| composition | density [g/cm³], measured |
|---|---|
| Tl (at STP) | 11.86 |
| Pb2Cu(AsO4)(SO4)OH (arsentsumebite) | 6.4 |
| Rh (fcc, 293.15 K) | 12.38 |
| LiH2PO4 (Pna21) | 2.03 |
| S (P21, β, from unit cell) | 2.002 |
| CsGaGeS4 (orthorhombic, from X-ray cell) | 3.507 |
| AlF3 (hexagonal) | 3.1 |
| Ca (given as specific gravity, 293 K) | 1.54 |